composition, source, activation energy of ionic conduction [eV]
AgCl (high-temperature region), measured, 0.95835
H2Sb4O11(H2O)2 (for H), measured, 0.69
"Sm10(SiO4)6O3 (apatite, for O)", measured, 0.79
"Sm0.2Ce0.8O1.9 (ceramic, high-temperature range, solid-state reaction sample, for O)", measured, 0.85